Experimental results

## Fe (Im-3m, δ, for N, 1664 to 1809 K)
Experimental results
diffusion prefactor D0: 0.0078 cm²/s

## Cu (polycrystal, for Mn, 971 to 1253 K)
Experimental results
diffusion prefactor D0: 1 cm²/s

## Zn (for Zn)
Experimental results
diffusion prefactor D0: 0.1 cm²/s

## PbS (p-type, 1e18 cm-3 excess S, for S, 773 to 1023 K)
Experimental results
diffusion prefactor D0: 4.56e-05 cm²/s

## Th (polycrystal, α, for Ni)
Experimental results
diffusion prefactor D0: 0.004 cm²/s

## Ni (for D, 670 to 1280 K)
Experimental results
diffusion prefactor D0: 0.0053 cm²/s

## Ti (α, dilute, for N)
Experimental results
diffusion prefactor D0: 0.012 cm²/s

## NaAlSi3O8 (albite, 18O tracer, for O)
Experimental results
diffusion prefactor D0: 2.3e-09 cm²/s

## Si (neutral-defect contribution to intrinsic diffusivity, for Ga)
Experimental results
diffusion prefactor D0: 0.37 cm²/s

## Ti (polycrystal, β, second (low-Q) term of two-exponential fit, for V, 1173 to 1813 K)
Experimental results
diffusion prefactor D0: 0.001 cm²/s

## Al (for H, 843 to 903 K)
Experimental results
diffusion prefactor D0: 0.02 cm²/s

## Pb (for In, 437 to 493 K)
Experimental results
diffusion prefactor D0: 33 cm²/s